Values from experiment

Measurements on Co(VO3)2(H2O)4 yield a monoclinic angle β of 112.35 °.
Measurements on KYb(WO4)2 (monoclinic) yield a monoclinic angle β of 130.7 °.
By experiment, one obtains for CsB9O14 (β, monoclinic) a monoclinic angle β of 92 °.
By experiment, one obtains for Nd2O2SO4 (powder) a monoclinic angle β of 107.13 °.
Measurements on (NH4)6W3O4F10(H2O) yield a monoclinic angle β of 93.82 °.
Measurements on CaTiO3 (perovskite, monoclinic (pseudocubic)) yield a monoclinic angle β of 90.6 °.
Measurements on ZnWO4 (wolframite) yield a monoclinic angle β of 89.36 °.
By experiment, one obtains for ThSiO4 (β, monazite type (huttonite), natural mineral) a monoclinic angle β of 104.92 °.
By experiment, one obtains for Dy3Fe27.4Cr1.6 (Nd3(Fe,Ti)29 type) a monoclinic angle β of 96.911 °.
Measurements on Zr0.91Ce0.09O2 (polycrystal, monoclinic, nominal composition, coexisting with tetragonal phase, 298 K) yield a monoclinic angle β of 98.93 °.
Measurements on ThSe3 (ZrSe3 type) yield a monoclinic angle β of 97.2 °.
Measurements on Rb3BAs2 (monoclinic) yield a monoclinic angle β of 111.08 °.
Measurements on IrSb2 yield a monoclinic angle β of 115.16 °.
By experiment, one obtains for TiS3 (ZrSe3 type, possibly slightly S-deficient, 298 K) a monoclinic angle β of 97.32 °.
By experiment, one obtains for As8S9 (alacranite) a monoclinic angle β of 101.84 °.
By experiment, one obtains for Cu6Ag2Pb25Bi26S68 (neyite) a monoclinic angle β of 108.8 °.
Measurements on Na0.77CoO2 (powder, monoclinic) yield a monoclinic angle β of 111.3 °.
Measurements on Na0.33Mg0.33Al1.67Si4O10(OH)2(H2O)4 (montmorillonite) yield a monoclinic angle β of 90 °.
Measurements on Na2ZrSiO5 yield a monoclinic angle β of 120 °.
By experiment, one obtains for Na4Sn3S8 (monoclinic) a monoclinic angle β of 95.27 °.
Measurements on CaSiO3 (parawollastonite) yield a monoclinic angle β of 95 °.
By experiment, one obtains for Sc2Ge2O7 a monoclinic angle β of 102.5 °.
Measurements on RbNd(SO4)2(H2O)4 (powder) yield a monoclinic angle β of 96.52 °.
Measurements on Tl4GeSe4 yield a monoclinic angle β of 106.54 °.
By experiment, one obtains for FeAsS (arsenopyrite, triclinic cell with alpha and gamma 90 deg) a monoclinic angle β of 112.2 °.
Measurements on La2(SeO4)3(H2O)12 yield a monoclinic angle β of 110.12 °.
By experiment, one obtains for NbOI2 (monoclinic) a monoclinic angle β of 105 °.
By experiment, one obtains for Ca3Ga2P4 (monoclinic, 200 K) a monoclinic angle β of 91.05 °.
Measurements on Cr2(NH3)9(H2O)(OH)Cl5(H2O)3 yield a monoclinic angle β of 129.8 °.
By experiment, one obtains for BaBiO3 (monoclinic) a monoclinic angle β of 90.16 °.
Measurements on CsFeP2O7 yield a monoclinic angle β of 104.86 °.
By experiment, one obtains for Fe2TiO5 (pseudobrookite, monoclinic) a monoclinic angle β of 116.2 °.